composition & method & density [g/cm³] \\
\hline
Fe8Si2O10(OH)8 (cronstedtite) & experiment & 3.5 \\
KCr(SO4)2(H2O)12 (alum) & experiment & 1.9 \\
CeSi & experiment & 5.7 \\
HoP & experiment & 7.3 \\
Pb (Fm-3m, fcc, calculated from X-ray cell) & experiment & 11 \\
TlSCN (orthorhombic, 293 K) & experiment & 4.9 \\
Fe2SiO4 (Pnma, fayalite (olivine type), X-ray density, 298 K) & experiment & 4.4 \\
AmSi1.88 (I41/amd, powder, alpha-ThSi2 type, X-ray density) & experiment & 8.9 \\
Ta2Be17 & experiment & 5 \\
Be (hcp, 293 K) & experiment & 1.8 \\
MgAl2O4 (Fd-3m, spinel, fused grain, 70.6% Al2O3, 28.8% MgO) & experiment & 3.6 \\
Pt0.8481Ir0.1519 & experiment & 22 \\
Mg3.6Al0.8Si3.6O12 (majorite) & experiment & 3.5 \\
Ru (hexagonal, 298 K) & experiment & 12 \\
Na3Li3V2F12 (Ia-3d, powder, garnet, experimental density, not X-ray) & experiment & 2.9 \\
Pt (from specific gravity) & experiment & 21 \\
FeCr2O4 (293 K) & experiment & 5.1 \\
CsI (Tl- or Na-doped phosphor) & experiment & 4.5 \\
Ca9.5(SiO4)(PO4)3(SO4)2F2 (hexagonal) & experiment & 3.1 \\
Li2CO3 (C2/c, monoclinic) & experiment & 2.1 \\
NiCO3(H2O)6 (C2/c, hellyerite, calculated from X-ray cell) & experiment & 2.1 \\
S (293.15 K) & experiment & 2.1 \\
CaFe2O4 (Pnma) & experiment & 4.8 \\
FeS2 (marcasite, specific gravity) & experiment & 4.9 \\